Reported measurements

LaNbO4 (fergusonite) | lab-measured | monoclinic angle β 94 °
Cd2V2O7 | lab-measured | monoclinic angle β 103.2 °
H2Pt(OH)6 | lab-measured | monoclinic angle β 93.71 °
Pb2Li(PO3)5 (P2/n setting) | lab-measured | monoclinic angle β 91.01 °
OsO4 (monoclinic) | lab-measured | monoclinic angle β 95.22 °
Eu2Os3B5 | lab-measured | monoclinic angle β 138.4 °
As2O3 (claudetite) | lab-measured | monoclinic angle β 94.27 °
NbSe3 | lab-measured | monoclinic angle β 109.3 °
Ag2In2SiSe6 | lab-measured | monoclinic angle β 109.29 °
NdCl3(H2O)6 | lab-measured | monoclinic angle β 93.75 °
RbBa2GeS4Cl (monoclinic) | lab-measured | monoclinic angle β 90.118 °
Ca4(PO4)2O (monoclinic (hilgenstockite), 298 K) | lab-measured | monoclinic angle β 90.9 °
Cu10Bi12S23 (cuprobismutite) | lab-measured | monoclinic angle β 101.09 °
Cs3AlAs2 | lab-measured | monoclinic angle β 99.68 °
BaSb3O5(OH) | lab-measured | monoclinic angle β 100.69 °
CaMn(SiO3)2 (johannsenite (diopside type), 298 K) | lab-measured | monoclinic angle β 105 °
Y2Si4N6C | lab-measured | monoclinic angle β 119.63 °
K3Ga3Ge7S20 (monoclinic, 153 K) | lab-measured | monoclinic angle β 90.802 °
Fe11S12 (pyrrhotite) | lab-measured | monoclinic angle β 101.3 °
NdOOH (monoclinic) | lab-measured | monoclinic angle β 108.18 °
KCeSiS4 (monoclinic) | lab-measured | monoclinic angle β 107.53 °
Pb2V2O7 (chervetite) | lab-measured | monoclinic angle β 106 °
VS4 (patronite) | lab-measured | monoclinic angle β 100.8 °
Pb3Bi2S6 (xilingolite, monoclinic, natural mineral) | lab-measured | monoclinic angle β 93 °